ZrSi2 is a metallic conductor, and has no band gap. What is the band gap of Ca2Si? It is approximately 0.9 eV.